By experiment, one obtains for Al2O3 (α, approximate) a thermal conductivity of 40 W/(m K).
By experiment, one obtains for PbTe (Fm-3m, rock-salt, undoped, total, 298 K) a thermal conductivity of 1.8 W/(m K).